Experiments find that Mn2TiO4 (Fd-3m, spinel) has a unit cell of a = 8.675 Å. Experiment gives K2PbNi(NO2)6 (J2_1 or related cubic structure) a unit cell of a = 10.57 Å. Experiment gives Sm0.8Zr0.2Fe10Si2 (I4/mmm, powder, ThMn12 type, nominal composition) a unit cell of a = 8.421 Å, c = 4.747 Å. Experiments find that NbSi2 (hcp) has a unit cell of a = 4.797 Å, c = 6.592 Å. Experiment gives LiTiPO4F (triclinic) a unit cell of a = 5.199 Å, b = 5.314 Å, c = 7.243 Å. Experiment gives CuFeO2 (R-3m, powder, delafossite, 298 K) a unit cell of a = 3.03 Å, c = 17.14 Å. Experiment gives Bi2Sr2Ca4Cu5O14 (film, Bi-2245) a unit cell of c = 49.88 Å. Experiments find that H2 (P63/mmc, hcp, para-hydrogen) has a unit cell of a = 3.75 Å. Experiments find that KNO2 (Fm-3m, cubic, 373 K) has a unit cell of a = 6.7 Å. Experiments find that NdIn3S6 (orthorhombic) has a unit cell of a = 3.97 Å, b = 11.77 Å, c = 21.25 Å. Experiments find that Pu (I4/mmm, δ', face-centred tetragonal, face-centred tetragonal cell, 738 K) has a unit cell of a = 4.701 Å, c = 4.489 Å. Experiments find that SmVO3 (perovskite, cubic or pseudocubic perovskite cell) has a unit cell of a = 3.89 Å. Experiments find that Zn2(MoO4)SeO3 (monoclinic) has a unit cell of a = 5.181 Å, b = 8.324 Å, c = 7.154 Å. Experiment gives DyCrO3 (orthorhombic) a unit cell of a = 5.265 Å. Experiment gives Cs2CoF6 (Fm-3m) a unit cell of a = 8.905 Å. Experiment gives Zr (α hexagonal) a unit cell of a = 3.226 Å. Experiment gives CsLuP2O7 a unit cell of a = 7.844 Å, b = 10.694 Å, c = 8.658 Å. Experiments find that Cs2Ga(H2PO4)(HPO4)2(H3PO4)(H2O)0.5 (tetragonal) has a unit cell of a = 20.168 Å, c = 18.287 Å. Experiments find that Dy (hexagonal) has a unit cell of a = 3.592 Å, c = 5.655 Å. Experiment gives YAlO3 (orthorhombic) a unit cell of a = 5.176 Å, b = 5.307 Å, c = 7.355 Å. Experiment gives Sr (Fm-3m, ccp, average of several determinations, 298 K) a unit cell of a = 6.086 Å. Experiment gives YCo4B (P6/mmm, CeCo4B type, 298 K) a unit cell of c = 6.899 Å. Experiment gives Co a unit cell of a = 2.5 Å, c = 4.1 Å. Experiments find that Ag2FePbSe4 (orthorhombic) has a unit cell of a = 7.116 Å, b = 6.93 Å, c = 6.84 Å. Experiments find that Na2MgGaF7 (orthorhombic weberite) has a unit cell of a = 7.16 Å, b = 10.16 Å, c = 7.42 Å. Experiment gives YBa2Cu3O7 (orthorhombic) a unit cell of a = 3.81 Å, b = 3.88 Å, c = 11.63 Å. Experiments find that K0.472Na0.249Ca0.279Al1.279Si2.721O8 (triclinic feldspar, K-exchanged natural plagioclase) has a unit cell of a = 8.365 Å, b = 12.958 Å, c = 7.164 Å. Experiments find that LaFeO3 (powder, orthorhombic perovskite) has a unit cell of c = 5.556 Å. Experiments find that (NH4)3VF6 (J2_1 or related type) has a unit cell of a = 9.06 Å. Experiments find that Au5Al2 (hexagonal) has a unit cell of a = 7.71 Å, c = 41.9 Å. Experiments find that V3PC (filled Re3B type) has a unit cell of a = 3.119 Å, b = 9.758 Å, c = 7.531 Å. Experiments find that Na3LiTi2O2(Si2O6)2(H2O)2 (lintisite) has a unit cell of a = 28.583 Å, b = 8.6 Å, c = 5.219 Å.